Experimental results

CdTe (F-43m, at 27950 nm, zincblende, r41, unclamped) was studied experimentally, and its Pockels coefficient equals 5 pm/V.

Bi12TiO20 (r41) was studied experimentally, and its Pockels coefficient equals 5.8 pm/V.

Bi12SiO20 (I23, sillenite, r41) was studied experimentally, and its Pockels coefficient equals 4.3 pm/V.

As measured, Ba2NaNb5O15 (at 633 nm, rc, unclamped) is found to have a Pockels coefficient of 34 pm/V.

As measured, LiTaO3 (r42, clamped, 298 K) is found to have a Pockels coefficient of 20 pm/V.

CdS (at 1150 nm, r51, unclamped) was studied experimentally, and its Pockels coefficient equals 2 pm/V.

ZnS (P63mc, at 630 nm, wurtzite, r33, clamped, magnitude, sign opposite to r13) was studied experimentally, and its Pockels coefficient equals 1.9 pm/V.

LiTaO3 (effective transverse coefficient r_c) was studied experimentally, and its Pockels coefficient equals 22 pm/V.

NH4H2PO4 (paraelectric, point group -42m, r63, clamped) was studied experimentally, and its Pockels coefficient equals 5.5 pm/V.

KTiOAsO4 (at 1064 nm, r13, unclamped) was studied experimentally, and its Pockels coefficient equals 15 pm/V.

LiNbO3 (at 633 nm, r33, unclamped, static field) was studied experimentally, and its Pockels coefficient equals 32 pm/V.

As measured, BaTiO3 (at 546 nm, r51 = r42, unclamped) is found to have a Pockels coefficient of 1280 pm/V.

GdCa4O(BO3)3 (at 632.8 nm, r62, unclamped, 298 K) was studied experimentally, and its Pockels coefficient equals 0.8 pm/V.

GaPO4 (at 632.8 nm, low-temperature form, point group 32, r11, clamped, right-handed crystal, IEEE 176-1987 sign, 298 K) was studied experimentally, and its Pockels coefficient equals -0.9 pm/V.

PbTiO3 (tetragonal, r33) was studied experimentally, and its Pockels coefficient equals 5.9 pm/V.

K3Li2Nb5O15 (at 633 nm, r33, unclamped, nominal composition) was studied experimentally, and its Pockels coefficient equals 78 pm/V.

As measured, GaAs (at 10600 nm, cubic, point group -43m, r41) is found to have a Pockels coefficient of 1.5 pm/V.

Bi12GeO20 (r41, unclamped) was studied experimentally, and its Pockels coefficient equals 4.1 pm/V.

AgGaS2 (I-42d, at 632.8 nm, chalcopyrite, r41, unclamped) was studied experimentally, and its Pockels coefficient equals 4 pm/V.

CdS (at 633 nm, hexagonal (6mm), r51) was studied experimentally, and its Pockels coefficient equals 1.6 pm/V.

As measured, Ba2NaNb5O15 (at 633 nm, mm2, r33) is found to have a Pockels coefficient of 48 pm/V.

KH2PO4 (I-42d, tetragonal, r41, unclamped) was studied experimentally, and its Pockels coefficient equals 8.6 pm/V.

BaTiO3 (at 546 nm, 4mm, r51, clamped) was studied experimentally, and its Pockels coefficient equals 820 pm/V.

CdTe (at 3390 nm) was studied experimentally, and its Pockels coefficient equals 6.8 pm/V.

As measured, LiNbO3 (at 1150 nm, trigonal, r22, unclamped) is found to have a Pockels coefficient of 5.4 pm/V.

NH4H2PO4 (at 633 nm, r63, unclamped) was studied experimentally, and its Pockels coefficient equals 8.7 pm/V.

LiNbO3 (r22, clamped, 298 K) was studied experimentally, and its Pockels coefficient equals 3.4 pm/V.

As measured, Ag3AsS3 (proustite, largest reported component) is found to have a Pockels coefficient of 2.8 pm/V.

ZnS (F-43m, zincblende) was studied experimentally, and its Pockels coefficient equals 1.5 pm/V.

As measured, LiNbO3 (R3c, r33, unclamped, congruent composition) is found to have a Pockels coefficient of 33 pm/V.

RbTiOPO4 (r13, unclamped) was studied experimentally, and its Pockels coefficient equals 9.7 pm/V.

CuBr (at 525 nm, cubic (-43m), r41) was studied experimentally, and its Pockels coefficient equals 0.85 pm/V.